[experimental] Sr (for Sr-Sr): bond length = 4.3 Å
[experimental] CrN (Fm-3m, NaCl type (B1), for Cr-N): bond length = 2.1 Å
[experimental] Pb0.45Ca0.55Fe0.5Ta0.5O3 (ceramic, perovskite, mean over mixed Fe/Ta B site, for B-O): bond length = 2 Å
[experimental] Ca2ZnN2 (I4/mmm, powder, for Zn-N): bond length = 1.8 Å
[experimental] HI3O8 (average, terminal O in I2O5 unit, for I-O): bond length = 1.8 Å
[experimental] Zr(SO4)2(H2O) (P-1, γ, S(1)-O(2), for S-O): bond length = 1.4 Å
[experimental] KMnCl3(H2O)2 (for Mn-O): bond length = 2.2 Å
[experimental] PbF2 (Fm-3m, CaF2 structure, for Pb-F): bond length = 2.6 Å
[experimental] YbO (Fm-3m, NaCl type (B1), for Yb-O): bond length = 2.4 Å
[experimental] BaCdBi2 (I4/mmm, SrZnBi2 type, for Cd-Bi): bond length = 3 Å
[experimental] SiO2 (P42/mnm, stishovite, for Si-O): bond length = 1.8 Å
[experimental] CsCuCl3 (four short bonds, for Cu-Cl): bond length = 2.3 Å